Measured properties

Task: give the experimental result for FeBr2 (298 K).
Answer: formation enthalpy -250 kJ/mol

Task: give the experimental result for USi2 (298 K).
Answer: formation enthalpy -129.8 kJ/mol